Measured properties

As measured, Nb (standard enthalpy, third-law analysis assuming mobile adsorption, for Bk, 1660 K) is found to have a heat of adsorption of 386 kJ/mol.

As measured, Ni (initial heat of chemisorption, for CO) is found to have a heat of adsorption of 146 kJ/mol.

As measured, NaCl (second-law, tracer amounts, for NbCl5) is found to have a heat of adsorption of 76 kJ/mol.

As measured, Ti (standard enthalpy, third-law analysis assuming mobile adsorption, for Bk, 1700 K) is found to have a heat of adsorption of 400 kJ/mol.